Table 3. Bandgap of some solids
Material	Eg (eV)
Pb2Nb2Se4O15	3.15
NbBe12	0
Hg2Nb2O7	1.8
niobium germanium carbide (Nb2GeC)	0
Nb3Se5Cl7	1.49
Na0.5Bi2.5Nb2O9	3.46